{"formula": "Gd (effective value at T near half the Debye temperature, calorimetric)", "source": "measured", "Debye temperature [K]": 160}
{"formula": "Hf (from low-temperature specific heat, critically selected value, calorimetric)", "source": "measured", "Debye temperature [K]": 252}
{"formula": "Pb", "source": "measured", "Debye temperature [K]": 94.6}
{"formula": "MgO (low-temperature limit, calorimetric)", "source": "measured", "Debye temperature [K]": 946}
{"formula": "W (Im-3m, bcc)", "source": "measured", "Debye temperature [K]": 288}
{"formula": "Ag (Fm-3m, fcc, 298 K)", "source": "measured", "Debye temperature [K]": 215}
{"formula": "Er (from data near half the Debye temperature, calorimetric)", "source": "measured", "Debye temperature [K]": 165}
{"formula": "Tl (fitted where Cv is about half the Dulong-Petit value, calorimetric)", "source": "measured", "Debye temperature [K]": 96}
{"formula": "N2 (solid, from data near half the Debye temperature, calorimetric)", "source": "measured", "Debye temperature [K]": 70}
{"formula": "Mg (calorimetric)", "source": "measured", "Debye temperature [K]": 320}
{"formula": "Al (limit T to 0 K, elastic, 0 K)", "source": "measured", "Debye temperature [K]": 428.2}
{"formula": "AgBr (cubic)", "source": "measured", "Debye temperature [K]": 120}
{"formula": "Mn (I-43m, α, mean over all sites, diffraction)", "source": "measured", "Debye temperature [K]": 394}
{"formula": "Nb0.3Mo0.7 (bcc)", "source": "measured", "Debye temperature [K]": 442}
{"formula": "Mn (α, low-temperature limit, calorimetric, 0 K)", "source": "measured", "Debye temperature [K]": 385}
{"formula": "Zn (from low-temperature heat capacity, calorimetric)", "source": "measured", "Debye temperature [K]": 305}
{"formula": "Cl2 (solid, for T near half the Debye temperature, calorimetric)", "source": "measured", "Debye temperature [K]": 115}
{"formula": "DyBa2Cu4O8 (Dy124, effective value at 100 K, calorimetric, 100 K)", "source": "measured", "Debye temperature [K]": 445}
{"formula": "Rb (bcc, low-temperature value)", "source": "measured", "Debye temperature [K]": 56}
{"formula": "Na (cast sample, may be mixed bcc and hcp phases after cooling, calorimetric, 0.4 to 1 K)", "source": "measured", "Debye temperature [K]": 157}
{"formula": "Sc3In (elastic)", "source": "measured", "Debye temperature [K]": 343}
{"formula": "Mo (Debye fit to heat capacity where Cv is about half the Dulong-Petit value, calorimetric)", "source": "measured", "Debye temperature [K]": 380}
{"formula": "Cd (low-temperature value, T < theta/100, calorimetric)", "source": "measured", "Debye temperature [K]": 215}
{"formula": "TaNb2HfZrTi (calorimetric)", "source": "measured", "Debye temperature [K]": 192.3}